Experimental results

formula, source, Debye temperature [K]
"Ba8Cu6Ge40 (clathrate, calorimetric)", lab-measured, 306
"Al (limit T to 0 K, calorimetric)", lab-measured, 433
"PbTe (Fm-3m, cubic NaCl, 3-D Debye fit to heat capacity, 50 K to room temperature, calorimetric)", lab-measured, 130
"Cr2GeC (211 MAX phase, calorimetric)", lab-measured, 673
"Pb (fcc, at T near the Debye temperature, diffraction)", lab-measured, 93
"MgFeSiO4 (Pnma, olivine (α), mean over 350-700 K, from heat capacity, calorimetric, 350 to 700 K)", lab-measured, 800
"Tl (P63/mmc, hcp, from specific heat between θ/2 and θ, calorimetric)", lab-measured, 94
"Pb (low-temperature limit (T to 0 K), calorimetric)", lab-measured, 105
"Mo2BC (polycrystal, orthorhombic, computed per mole of Mo atoms, not per all atoms, calorimetric)", lab-measured, 529
Th0.99935U0.00065 (calorimetric), lab-measured, 162
La1.85Sr0.15CuO4 (calorimetric), lab-measured, 360
Ba (calorimetric), lab-measured, 111